Experimental results

ThB6 (Pm-3m, CaB6 type, hot-pressed) | lab-measured | unit cell a = 4.111 Å
S (monoclinic, 298 K) | lab-measured | unit cell a = 11.04 Å, b = 10.98 Å, c = 10.92 Å
MnO (powder, doubled antiferromagnetic supercell, treated as cubic, 80 K) | lab-measured | unit cell a = 8.85 Å
CdSe (zincblende, 300 K) | lab-measured | unit cell a = 6.08 Å
Ti3AlN (Pm-3m, cubic) | lab-measured | unit cell a = 4.112 Å
EuGeS3 (triclinic, alternative cell setting) | lab-measured | unit cell a = 8.381 Å, b = 8.453 Å, c = 11.834 Å
Bi2Cs (Fd-3m, C15 Cu2Mg type) | lab-measured | unit cell a = 9.76 Å
Ca10(PO4)6(NCN) (P63/m, apatite) | lab-measured | unit cell a = 9.424 Å, c = 6.852 Å
B13P2 (B4C type) | lab-measured | unit cell a = 5.984 Å, c = 11.85 Å
Pb1.26Ba0.74MnFeO5 (powder, orthorhombic Pnma, 298 K) | lab-measured | unit cell a = 5.791 Å, b = 3.889 Å, c = 21.406 Å
CaLa0.3Pr0.7BaCu3O7 (polycrystal, tetragonal, 298 K) | lab-measured | unit cell a = 3.872 Å, c = 11.621 Å
FeSb2O4 (schafarzikite) | lab-measured | unit cell a = 8.61 Å, c = 5.93 Å
HCl (II, face-centred orthorhombic, 92.4 K) | lab-measured | unit cell a = 5.082 Å, b = 5.41 Å, c = 5.826 Å
Ce0.8Gd0.2O1.9 (Fm-3m) | lab-measured | unit cell a = 5.425 Å
TiMn0.92Ir2.08B2 (P-62m, 298 K) | lab-measured | unit cell a = 8.61 Å, c = 3.188 Å
RbOH (B33) | lab-measured | unit cell a = 4.15 Å, b = 4.3 Å, c = 12.2 Å
Br (orthorhombic) | lab-measured | unit cell a = 4.48 Å, b = 6.67 Å, c = 8.72 Å
CdCO3 (R-3c, calcite type (otavite), 299 K) | lab-measured | unit cell a = 4.92 Å, c = 16.298 Å
Gd (P63/mmc, hcp) | lab-measured | unit cell a = 3.622 Å, c = 5.748 Å
(NH4)2SO4 (mascagnite) | lab-measured | unit cell a = 7.78 Å, c = 5.99 Å
VO (Fm-3m, NaCl type, at 1:1 composition, vacancies on both sublattices) | lab-measured | unit cell a = 4.09 Å
Nb2Al (P42/mnm, FeCr (sigma) type) | lab-measured | unit cell c = 5.169 Å
Li0.52FePO4 (powder, olivine-type, Pmnb setting; Li content inferred from Vegard's law, 298 K) | lab-measured | unit cell a = 5.91 Å, b = 10.08 Å, c = 4.75 Å
Cr(PO3)3 (P63cm, powder, E-form (cyclononaphosphate)) | lab-measured | unit cell a = 11.017 Å, c = 9.381 Å
RbTh2(PO4)3 (monoclinic) | lab-measured | unit cell a = 17.55 Å, b = 6.84 Å, c = 8.14 Å
ErI3 (R-3, BiI3 type) | lab-measured | unit cell a = 7.451 Å, c = 20.78 Å
ZnGeP2 (chalcopyrite) | lab-measured | unit cell a = 5.465 Å, c = 10.771 Å
NpAl3 (cubic) | lab-measured | unit cell a = 4.262 Å
LiF (rock salt) | lab-measured | unit cell a = 4.025 Å
(NH4)2Si(S2O7)3 (trigonal) | lab-measured | unit cell a = 9.562 Å, c = 11.169 Å
CdI2 (P63mc) | lab-measured | unit cell a = 4.248 Å, c = 13.72 Å
Sn5Br4F6 | lab-measured | unit cell a = 22.563 Å, b = 4.315 Å, c = 14.934 Å